formula	longitudinal speed of sound (measured) [km/s]
TlBr (Pm-3m, CsCl type, Hill average of single-crystal constants, 298 K)	2.142
Cd (isotropic solid, 293 K)	2.78
Mg1.9Fe0.1SiO4 (Pnma, olivine)	8.422
Y3Al5O12 (garnet, zero-pressure intercept of fit to high-pressure data, 298 K)	8.52
KZnF3 (Pm-3m, perovskite, Hill average of measured single-crystal constants, 295 K)	5.733
H2O (P63/mmc, ice Ih, 273.15 K)	3.86
Na0.47Ca0.53Al1.53Si2.47O8 (labradorite, along [010])	7.8
SiO2 (quartz, along theta=130 deg, phi=90 deg)	7
ScAlO3 (perovskite, isotropic aggregate)	10.08
KCl (298 K)	3.88
MgO	9.661
BaSO4 (barite, isotropic polycrystal average)	4.37
Zn (polycrystal, textured drawn bar, along bar axis (grain a axes aligned))	4.4
TiB2 (ceramic, elastic shock wave velocity)	11.3
Al2O3 (ceramic, hot-pressed, density 3.92 g/cm3)	10.7
Mg2SiO4 (Pnma, olivine)	8.564
MgSiO3 (enstatite)	8.06
Mn2SiO4 (isotropic average, from elastic constants, 500 K)	6.89
SiO2 (quartz, 293 K)	5.73
Au	3.37
W (isotropic average from single-crystal elastic constants, 673 K)	5.153
SrCl2 (Fm-3m, fluorite)	4.122
MgAl5.2O8.8 (Fd-3m, spinel, along [110])	10.296
TiO2 (rutile, along [100], 298 K)	8.03